Values from experiment

As measured, Sn0.1Ge0.9Te (relative to CaSnO3, for Sn, 298 K) is found to have an isomer shift of 3.05 mm/s.